Q: What Debye temperature has been measured for Ba8Zn7.66Ge36.55Sn1.79 (type-I clathrate, resistivity)?
A: 350 K.

Task: give the experimental result for Cu (Debye-function fit to heat capacity data, calorimetric).
Answer: Debye temperature 315 K

Task: give the experimental result for TaC (per gram-atom basis, average or preferred value, elastic).
Answer: Debye temperature 573 K

Q: What Debye temperature has been measured for Ti (α, hcp)?
A: 430 K.